Experimental results

## Cu2S (high-digenite, cubic, form I, 738 K)
Lab-measured results
unit cell: a = 5.72 Å

## Ca5Ga2As6 (orthorhombic)
Lab-measured results
unit cell: a = 13.22 Å, b = 11.36 Å, c = 4.14 Å

## NaTl (Fd-3m, NaTl type, average of four tabulated values, 300 K)
Lab-measured results
unit cell: a = 7.47 Å

## Sr9In(PO4)7 (monoclinic, low-temperature modification, 300 K)
Lab-measured results
unit cell: a = 14.54 Å, b = 10.66 Å, c = 18.37 Å

## TaFeTe4 (β, after heating to 450 °C, coexisting with α phase)
Lab-measured results
unit cell: b = 12.43 Å

## Li (P63/mmc, α, hcp)
Lab-measured results
unit cell: a = 3.11 Å

## Na0.65WO3 (cubic)
Lab-measured results
unit cell: a = 3.84 Å

## LaCaAl3O7 (P-421m, powder, gehlenite type)
Lab-measured results
unit cell: a = 7.81 Å, c = 5.17 Å

## Co3Sn2 (high-temperature form, NiAs type)
Lab-measured results
unit cell: a = 4.13 Å

## Fe(UO2)2(PO4)2(H2O)8 (bassetite)
Lab-measured results
unit cell: a = 6.98 Å, b = 17.07 Å, c = 7.01 Å

## NdCo0.82Ge2 (CeNiSi2 type)
Lab-measured results
unit cell: a = 4.21 Å, b = 16.7 Å, c = 4.15 Å

## ZrC (Fm-3m, B1)
Lab-measured results
unit cell: a = 4.69 Å

## Sm0.1Ta0.3W0.7O3 (orthorhombic perovskite)
Lab-measured results
unit cell: a = 5.38 Å, b = 5.39 Å, c = 3.81 Å

## (La0.925Ba0.075)2CuO4 (orthorhombic)
Lab-measured results
unit cell: a = 3.79 Å

## GaN (P63mc, 3e+19 carriers per cm³, wurtzite, n-type, O-doped bulk crystal, along c, 298 K)
Lab-measured results
unit cell: c = 5.19 Å

## MoN (Fm-3m, film, B1 (NaCl type), epitaxial, stoichiometric, reactive dc sputtered)
Lab-measured results
unit cell: a = 4.21 Å